Reported measurements

Q: What linear thermal expansion coefficient has been measured for LiB3O5 (smoothed by quadratic fit in temperature, along b, 973 K)?
A: 8.7 10⁻⁶/K.

Q: What linear thermal expansion coefficient has been measured for LiGaO2 (orthorhombic, along [001])?
A: 4 10⁻⁶/K.

Task: give the experimental result for Al2O3 (hexagonal).
Answer: linear thermal expansion coefficient 8.1 10⁻⁶/K

Task: give the experimental result for Al6Si2O13 (mullite, mean linear).
Answer: linear thermal expansion coefficient 4.5 10⁻⁶/K

Q: What linear thermal expansion coefficient has been measured for Al2O3 (R-3c, polycrystal, α, commercial sol-gel fibre, 80 nm grains)?
A: 8 10⁻⁶/K.

Task: give the experimental result for SiC (ceramic, β).
Answer: linear thermal expansion coefficient 4.3 10⁻⁶/K

Q: What linear thermal expansion coefficient has been measured for LuVO4 (I41/amd, zircon, along a, 298 to 1273 K)?
A: 3.6 10⁻⁶/K.

Task: give the experimental result for PuO2 (293 K).
Answer: linear thermal expansion coefficient 8.4 10⁻⁶/K

Q: What linear thermal expansion coefficient has been measured for YB2 (P6/mmm, AlB2 type, along c, 293 to 873 K)?
A: 8.5 10⁻⁶/K.

Q: What linear thermal expansion coefficient has been measured for KNaCaTh(Si8O20) (tetragonal, along a, 1173 K)?
A: 5.7 10⁻⁶/K.

Task: give the experimental result for Mo (Im-3m, bcc, 273 to 373 K).
Answer: linear thermal expansion coefficient 5 10⁻⁶/K

Task: give the experimental result for ZrO2 (ceramic, engineering ceramic).
Answer: linear thermal expansion coefficient 9.6 10⁻⁶/K

Q: What linear thermal expansion coefficient has been measured for CdTe (323 K)?
A: 4.5 10⁻⁶/K.

Task: give the experimental result for BaPrCo1.95Sc0.05O6 (double perovskite, oxygen-deficient (O6-delta), low-temperature range, 303 to 573 K).
Answer: linear thermal expansion coefficient 17 10⁻⁶/K

Q: What linear thermal expansion coefficient has been measured for TiO2 (along c, 73 K)?
A: 3.2 10⁻⁶/K.

Task: give the experimental result for Au (fcc, 298 K).
Answer: linear thermal expansion coefficient 14 10⁻⁶/K

Task: give the experimental result for Ba2NaNb5O15 (along c, 673 to 723 K).
Answer: linear thermal expansion coefficient -17 10⁻⁶/K

Task: give the experimental result for Al2O3 (293 to 1673 K).
Answer: linear thermal expansion coefficient 9.8 10⁻⁶/K

Task: give the experimental result for SiO2 (amorphous, glass, mean over range, 298 to 1273 K).
Answer: linear thermal expansion coefficient 0.5 10⁻⁶/K

Q: What linear thermal expansion coefficient has been measured for Ag (20 K)?
A: 1.4 10⁻⁶/K.

Task: give the experimental result for Pu (γ, orthorhombic, along a, 483 to 583 K).
Answer: linear thermal expansion coefficient -20 10⁻⁶/K

Q: What linear thermal expansion coefficient has been measured for S (orthorhombic, 273 to 373 K)?
A: 90 10⁻⁶/K.

Task: give the experimental result for ThO2 (273 to 1700 K).
Answer: linear thermal expansion coefficient 9.8 10⁻⁶/K

Q: What linear thermal expansion coefficient has been measured for Sn (solder, manufacturer's data)?
A: 23 10⁻⁶/K.

Task: give the experimental result for Lu (polycrystal, polycrystalline average calculated from measured single-crystal expansion, 900 K).
Answer: linear thermal expansion coefficient 14 10⁻⁶/K

Q: What linear thermal expansion coefficient has been measured for PrBa0.9Ca0.1CoCuO5 (P4/mmm, tetragonal double perovskite, mean; oxygen content 5+delta, includes lattice oxygen loss on heating, 298 to 1173 K)?
A: 17 10⁻⁶/K.

Task: give the experimental result for Cd (hcp, 293 K).
Answer: linear thermal expansion coefficient 30 10⁻⁶/K

Task: give the experimental result for Ne (solid, 4 K).
Answer: linear thermal expansion coefficient 20 10⁻⁶/K

Q: What linear thermal expansion coefficient has been measured for NaTh2(PO4)3 (along [100], 143 to 1323 K)?
A: 9 10⁻⁶/K.

Q: What linear thermal expansion coefficient has been measured for Sn (β, 293 K)?
A: 23 10⁻⁶/K.

Task: give the experimental result for Pd (473 K).
Answer: linear thermal expansion coefficient 12 10⁻⁶/K

Q: What linear thermal expansion coefficient has been measured for Sn (β, along c, 500 K)?
A: 41 10⁻⁶/K.